formula	effective paramagnetic moment (experimental) [μB]
NdBi (Fm-3m, NaCl type, for Nd)	3.58
Cs2NaHoCl6 (for Ho, 15 to 80 K)	10.38
U0.95Th0.05Al2 (Curie-Weiss fit above 60 K, for U)	3
Ho2Co3Si5 (for Ho)	10.7
CrF3 (R-3c, for Cr)	3.85
(NH4)3MoCl6 (for Mo)	3.83
TbSb (Fm-3m, rock salt, for Tb)	9.9
HoRu2Ge2 (for Ho)	11.1